Reported measurements

Cu2S (approximate, p-type bulk) | experimental | hole mass 1.7 m_e
CdS (directional geometric average mass) | experimental | hole mass 1.35 m_e
CdSe (P63mc, wurtzite, A valence band, along c) | experimental | hole mass 1.2 m_e
Cd3As2 (α) | experimental | hole mass 0.12 m_e
InSb (parallel to [100], heavy holes) | experimental | hole mass 0.32 m_e
Si (approximate, anisotropy ignored, heavy holes) | experimental | hole mass 0.5 m_e
InP (along [100], heavy holes) | experimental | hole mass 0.56 m_e
Ge (Fd-3m, diamond, heavy holes) | experimental | hole mass 0.4 m_e
InAs (F-43m, zincblende, heavy holes, 298 K) | experimental | hole mass 0.4 m_e
Mg2Ge (Fm-3m, CaF2 type, single value for the two degenerate upper valence bands) | experimental | hole mass 0.31 m_e
InAs (light holes) | experimental | hole mass 0.03 m_e
Mg2Si | experimental | hole mass 0.87 m_e